CoSb2.85Te0.15 (polycrystal, skutterudite, total, SHS-PAS sintered, contains nanopores, 298 K) | measured | thermal conductivity 4.8 W/(m K)
BAs (ambient pressure, higher-conductivity sample of two) | measured | thermal conductivity 480 W/(m K)
Eu0.2Yb0.2Ca0.6Mg2Bi2 (P-3m1, polycrystal, CaAl2Si2 type, p-type, 200-500 nm grains, 300 K) | measured | thermal conductivity 1.5 W/(m K)
CaCO3 (R-3c, calcite, orientation average from single-crystal values, 373 K) | measured | thermal conductivity 3.9 W/(m K)
NaCl (at either 0 C or 20 C, 273 to 293 K) | measured | thermal conductivity 7.1 W/(m K)
Cu0.686Zn0.314 (approximate, alloy composition given in wt%, 273 K) | measured | thermal conductivity 110 W/(m K)
Mg2SiO4 (ceramic, corrected to zero porosity, 873 K) | measured | thermal conductivity 3 W/(m K)
Na0.04Ca0.96Al1.96Si2.04O8 (polycrystal, plagioclase (anorthite), average over crystal orientations, 298 K) | measured | thermal conductivity 1.7 W/(m K)
SiO2 (polycrystal, α-quartz, average over crystal orientations, 298 K) | measured | thermal conductivity 7.7 W/(m K)
C (pyrolytic graphite, along c, 300 K) | measured | thermal conductivity 5.7 W/(m K)
CaO (0% porosity, 1273 K) | measured | thermal conductivity 8 W/(m K)
Re (400 K) | measured | thermal conductivity 46 W/(m K)
Na (solid at melting point, 371 K) | measured | thermal conductivity 120 W/(m K)
BeO (800 K) | measured | thermal conductivity 70 W/(m K)
SiC (hexagonal, 85 K) | measured | thermal conductivity 3500 W/(m K)
WSe2 (monolayer, CVD single layer, in the basal plane, 300 K) | measured | thermal conductivity 66 W/(m K)
Ta (373 K) | measured | thermal conductivity 58 W/(m K)
Na (at 0 or 20 C, 293 K) | measured | thermal conductivity 138 W/(m K)
Ba8Ga16Ge30 (clathrate, n-type, 100 K) | measured | thermal conductivity 1.9 W/(m K)
KI (80 K) | measured | thermal conductivity 12 W/(m K)
LaS (approximate, 450 K) | measured | thermal conductivity 30 W/(m K)
CdGeP2 (298 K) | measured | thermal conductivity 11 W/(m K)
Cu0.686Zn0.314 (brass, 68 wt% Cu, 32 wt% Zn, 77 K) | measured | thermal conductivity 53 W/(m K)
CaSO4 (anhydrite, average of literature measurements, mostly 20-35 C, 298 K) | measured | thermal conductivity 5.1 W/(m K)